Values from experiment

Measurements on CdTe (film, at 650 nm, evaporated layer) yield a refractive index of 3.23. Measurements on Fe3(PO4)2(H2O)4 (at 589 nm, ludlamite, single tabulated value) yield a refractive index of 1.675.